composition	defect level above the valence band (experimental) [eV]
Si (donor, interstitial-substitutional pair, activation energy, for CrAl pair)	0.45